Measured properties

[experimental] Sc6I11C2: unit cell = a = 10.046 Å, b = 14.152 Å, c = 9.03 Å
[experimental] Bi2MoO6 (γ, koechlinite): unit cell = a = 5.5 Å
[experimental] Fe2SiO4 (fayalite, olivine type, Pbnm setting): unit cell = a = 4.822 Å, b = 10.488 Å, c = 6.094 Å
[experimental] ZrO2 (P42/nmc, tetragonal): unit cell = a = 3.64 Å, c = 5.27 Å
[experimental] Ca(UO2)4(SO4)2(OH)6(H2O)6 (rabejacite): unit cell = a = 8.73 Å, b = 17.09 Å, c = 15.72 Å
[experimental] NiO (Fm-3m, NaCl type (B1)): unit cell = a = 4.173 Å
[experimental] Nb2O5 (N, approximate value): unit cell = a = 28.5 Å, b = 3.8 Å, c = 17.5 Å
[experimental] NaBSi2O6(H2O) (searlesite): unit cell = a = 7.972 Å, b = 7.052 Å, c = 4.9 Å
[experimental] Mg0.9237Co0.0763O (Fm-3m, powder, rock salt (MgO type), high-surface-area powder, outgassed at 1000 C, sealed in vacuo): unit cell = a = 4.215 Å
[experimental] Pb5Bi12Se23 (monoclinic): unit cell = a = 26.392 Å
[experimental] LiNiO2 (layered): unit cell = a = 2.885 Å, c = 14.2 Å
[experimental] Gd2O2SO4 (powder, orthorhombic): unit cell = b = 4.052 Å